Measurements on AlSb yield a heat of fusion of 82.06 kJ/mol.
By experiment, one obtains for Ge a heat of fusion of 33.9 kJ/mol.
By experiment, one obtains for Hf a heat of fusion of 25.9 kJ/mol.
Measurements on Na yield a heat of fusion of 2.65 kJ/mol.
Measurements on LiNO3 yield a heat of fusion of 26.7 kJ/mol.
By experiment, one obtains for Te a heat of fusion of 18.83 kJ/mol.
By experiment, one obtains for Sb a heat of fusion of 20.4 kJ/mol.
By experiment, one obtains for Sn (tetragonal) a heat of fusion of 7.2 kJ/mol.
Measurements on NaSCN yield a heat of fusion of 18.6 kJ/mol.
By experiment, one obtains for Nd (β) a heat of fusion of 7.15 kJ/mol.
By experiment, one obtains for NaNO3 (I) a heat of fusion of 15.464 kJ/mol.
Measurements on PbS yield a heat of fusion of 36.4 kJ/mol.
By experiment, one obtains for HCl (solid) a heat of fusion of 1.99 kJ/mol.
By experiment, one obtains for As (at triple point) a heat of fusion of 24.44 kJ/mol.
By experiment, one obtains for Pb a heat of fusion of 4.853 kJ/mol.
Measurements on MgCu2 yield a heat of fusion of 41.8 kJ/mol.